Values from experiment

- Ti (P63/mmc, hcp, critically evaluated, 298.15 K): standard entropy (measured) 30.686 J/(mol K)
- BeSO4(H2O)2 (298 K): standard entropy (measured) 163.3 J/(mol K)
- Er (298.15 K): standard entropy (measured) 73.38 J/(mol K)
- CaSO4(H2O)0.5 (β, fine-crystalline, 298 K): standard entropy (measured) 134.3 J/(mol K)
- SnCl2 (298 K): standard entropy (measured) 125.94 J/(mol K)
- Gd2W2O9 (298 K): standard entropy (measured) 361 J/(mol K)
- Ag (298 K): standard entropy (measured) 42.65 J/(mol K)
- GaS (P63/mmc, 298.15 K): standard entropy (measured) 57.7 J/(mol K)